Reported measurements

Researchers measured SiO2 (at 589 nm, quartz (amethyst), least principal value) and found that its refractive index is 1.54.
Researchers measured Tl2Ni(SO4)2(H2O)6 (at 589 nm, middle principal value) and found that its refractive index is 1.6183.
Researchers measured SiO2 (at 1014.06 nm, quartz, in the basal plane, 291 K) and found that its refractive index is 1.5348.
Researchers measured CaMgSi2O6 (at 589 nm, diopside, middle principal value) and found that its refractive index is 1.67.